Experimental results

According to lab measurements, Cu (293 K) has an elastic constant C11 of 169.91 GPa.
In the laboratory, Pd shows an elastic constant C11 of 234 GPa.
In the laboratory, YbB6 (200 K) shows an elastic constant C11 of 335 GPa.
In the laboratory, MnF2 (P42/mnm, rutile, 300 K) shows an elastic constant C11 of 102.4 GPa.
According to lab measurements, BaB2O4 (β (trigonal), 298 K) has an elastic constant C11 of 123.8 GPa.
According to lab measurements, HgS (α (cinnabar), constant electric field) has an elastic constant C11 of 35.36 GPa.
According to lab measurements, HgSe (cubic) has an elastic constant C11 of 61 GPa.
In the laboratory, Ni (Fm-3m, fcc, 300 K) shows an elastic constant C11 of 250.8 GPa.
According to lab measurements, FeSiO3 (ferrosilite (orthorhombic pyroxene), 298 K) has an elastic constant C11 of 198 GPa.
According to lab measurements, Ni2MnGa (Fm-3m, L2_1) has an elastic constant C11 of 136 GPa.
In the laboratory, Mg2SiO4 (wadsleyite (β), 298 K) shows an elastic constant C11 of 360 GPa.
According to lab measurements, RbH2PO4 (I-42d, tetragonal, 293 K) has an elastic constant C11 of 66.97 GPa.
According to lab measurements, Fe (Im-3m, α, adiabatic, 300 K) has an elastic constant C11 of 233.1 GPa.
According to lab measurements, Co (P63/mmc, hcp, 298 K) has an elastic constant C11 of 307.1 GPa.
In the laboratory, SiO2 (β-quartz, 853 K) shows an elastic constant C11 of 116.6 GPa.
According to lab measurements, Fe0.83Ga0.17 has an elastic constant C11 of 225 GPa.
In the laboratory, Cu (cubic, 298 K) shows an elastic constant C11 of 168.3 GPa.
According to lab measurements, V (293 K) has an elastic constant C11 of 227.9 GPa.
According to lab measurements, Cu (Fm-3m, fcc) has an elastic constant C11 of 168.3 GPa.
According to lab measurements, Zn (hexagonal, adiabatic, 298 K) has an elastic constant C11 of 161 GPa.
According to lab measurements, GaSb (F-43m, zincblende, 298 K) has an elastic constant C11 of 88.42 GPa.
In the laboratory, Fe (adiabatic, 298 K) shows an elastic constant C11 of 228 GPa.
In the laboratory, KCl (cubic, adiabatic, 298 K) shows an elastic constant C11 of 40.5 GPa.
According to lab measurements, NaCl (300 K) has an elastic constant C11 of 49.5 GPa.
According to lab measurements, W (Im-3m, bcc) has an elastic constant C11 of 532.55 GPa.
According to lab measurements, SiO2 (α-quartz, isothermal, constant field, 298 K) has an elastic constant C11 of 86.48 GPa.
According to lab measurements, SiO2 (β, 873 K) has an elastic constant C11 of 117 GPa.
According to lab measurements, AlSb (F-43m, cubic ZnS structure) has an elastic constant C11 of 89.4 GPa.
According to lab measurements, Mo (adiabatic, 298 K) has an elastic constant C11 of 440.8 GPa.
In the laboratory, Cr (298 K) shows an elastic constant C11 of 339.8 GPa.
According to lab measurements, Nb (Im-3m, bcc) has an elastic constant C11 of 247 GPa.
In the laboratory, KCl (298 K) shows an elastic constant C11 of 39.7 GPa.